Q: What density has been measured for IrAs2 (P21/c, iridarsenite, calculated from X-ray cell)?
A: 11 g/cm³.

Task: give the experimental result for RbH2PO4 (I-42d, H2_2).
Answer: density 2.9 g/cm³

Q: What density has been measured for Pb2O(OH)2?
A: 7.6 g/cm³.

Task: give the experimental result for NH4SCN (printed as specific gravity).
Answer: density 1.3 g/cm³

Task: give the experimental result for ZnSnSb2 (298 K).
Answer: density 5.7 g/cm³

Q: What density has been measured for Pr2O3 (hexagonal, 298 K)?
A: 6.9 g/cm³.

Q: What density has been measured for ThSi (orthorhombic, theoretical density)?
A: 9 g/cm³.

Task: give the experimental result for Al2O3 (R-3c, polycrystal, corundum, theoretical density, 298 K).
Answer: density 4 g/cm³

Task: give the experimental result for ThB4 (P4/mbm, UB4 type, X-ray density).
Answer: density 8.4 g/cm³

Task: give the experimental result for Pt (at 273 or 293 K).
Answer: density 21 g/cm³

Task: give the experimental result for MnB4 (C2/m).
Answer: density 4.5 g/cm³

Task: give the experimental result for Mn (complex cubic).
Answer: density 7.4 g/cm³

Q: What density has been measured for Cu5FeS4 (low-bornite, tetragonal, 298 K)?
A: 5.1 g/cm³.

Q: What density has been measured for Mg(SbO3)2(H2O)12?
A: 2.6 g/cm³.

Q: What density has been measured for CoSe (hexagonal)?
A: 7.7 g/cm³.

Q: What density has been measured for BaF2 (cubic, 293 K)?
A: 4.9 g/cm³.

Q: What density has been measured for LiH2PO3 (Pna21)?
A: 2 g/cm³.

Q: What density has been measured for W (specific gravity relative to water, 298 K)?
A: 19 g/cm³.

Task: give the experimental result for Ba3Ni2Fe24O41 (Z-type, X-ray density).
Answer: density 5.3 g/cm³

Q: What density has been measured for (NH4)2PtBr6 (cubic, 297 K)?
A: 4.3 g/cm³.

Task: give the experimental result for Tl5Se3 (P4/n, Cr5B3 type).
Answer: density 9.3 g/cm³

Task: give the experimental result for Na4Sn3S8 (monoclinic).
Answer: density 3.2 g/cm³

Q: What density has been measured for Fe3(AsO4)2(H2O)8 (C2/m, parasymplesite)?
A: 3.1 g/cm³.

Q: What density has been measured for LiBH4?
A: 0.68 g/cm³.

Task: give the experimental result for PbSnSeS2 (orthorhombic).
Answer: density 6.4 g/cm³

Q: What density has been measured for La2PdO4 (I4/mmm, powder)?
A: 7.2 g/cm³.

Task: give the experimental result for MgAl2O4 (Fd-3m, spinel, specific gravity of mineral).
Answer: density 3.6 g/cm³

Task: give the experimental result for Ca4Al8Si16O48(H2O)14 (leonhardite, natural mineral, minor Na and K).
Answer: density 2.3 g/cm³

Task: give the experimental result for Se (orthorhombic (Se7 rings)).
Answer: density 4.7 g/cm³

Q: What density has been measured for Al2O3 (α (corundum), 298 K)?
A: 4 g/cm³.

Q: What density has been measured for MnS (Fm-3m, alabandite, calculated from cell)?
A: 4.1 g/cm³.

Task: give the experimental result for NaBrO3 (P213, cubic).
Answer: density 3.3 g/cm³